Task: give the experimental result for HgS (cinnabar, 298 K).
Answer: formation enthalpy -57.3 kJ/mol

Task: give the experimental result for Mg2SiO4 (β, assessed from calorimetry and phase equilibria, 298 K).
Answer: formation enthalpy -2142 kJ/mol

Q: What formation enthalpy has been measured for Na3PO4 (298 K)?
A: -1917.4 kJ/mol.

Q: What formation enthalpy has been measured for P4S10 (298 K)?
A: -308.9 kJ/mol.